Laboratory data

NaAlO2 (Pna21, β) | experimental | density 2.7 g/cm³
NH4NaHPO4(H2O)4 (monoclinic) | experimental | density 1.6 g/cm³